Measured properties

## Al4(SO4)6(H2O)27 (at 589 nm, meta-alunogen, greatest principal value)
Lab-measured results
refractive index: 1.491

## CsEr(SO4)2(H2O)4 (P21/c, at 665 nm, least principal value)
Lab-measured results
refractive index: 1.534

## KNbO3 (at 532.1 nm, along b)
Lab-measured results
refractive index: 2.2029

## CaSO4 (at 589 nm, anhydrite III, least principal value)
Lab-measured results
refractive index: 1.495

## CaF2 (Fm-3m, at 2357 nm, fluorite)
Lab-measured results
refractive index: 1.421

## LiInS2 (at 10000 nm, along b)
Lab-measured results
refractive index: 2.0319

## SiO2 (amorphous, film, at 1064 nm, ion beam sputtered, Spector coater)
Lab-measured results
refractive index: 1.474

## Al4(PO4)3(OH)3(H2O)9 (at 589 nm, vantasselite, greatest principal value)
Lab-measured results
refractive index: 1.579

## Ca3Cr2(SiO4)3 (Ia-3d, at 589 nm, uvarovite, approximate)
Lab-measured results
refractive index: 1.86

## LiH2PO3 (at 435 nm, middle principal value)
Lab-measured results
refractive index: 1.553

## AlN (at 589 nm, hexagonal, along c)
Lab-measured results
refractive index: 2.2

## Ba0.8Sr0.2TiO3 (film, at 430 nm, 298 K)
Lab-measured results
refractive index: 2.27

## SiO2 (amorphous)
Lab-measured results
refractive index: 1.462

## Cr (film, at 560 nm, approximate)
Lab-measured results
refractive index: 3.18

## AlBr3(H2O)6 (at 589 nm, least principal value)
Lab-measured results
refractive index: 1.555

## Bi2Te4O11 (P21, at 589 nm, chekhovichite, least principal value)
Lab-measured results
refractive index: 2.45

## BaSe (at 589 nm)
Lab-measured results
refractive index: 2.268

## NaPO3(H2O)2 (at 589 nm, uniaxial, in the basal plane)
Lab-measured results
refractive index: 1.441

## Pb(AlO2)2 (at 589 nm, least principal value)
Lab-measured results
refractive index: 1.85

## SiO2 (amorphous, average, nominally visible light, 298 K)
Lab-measured results
refractive index: 1.46

## BaSO4 (at 589 nm, baryte, greatest principal value)
Lab-measured results
refractive index: 1.648

## NaFePO4 (Pnma, at 589 nm, maricite, natural mineral, least principal value)
Lab-measured results
refractive index: 1.676

## K2Mg2(SO4)3 (P213, at 589 nm, langbeinite)
Lab-measured results
refractive index: 1.536

## Cu (film, at 22.14 nm)
Lab-measured results
refractive index: 0.96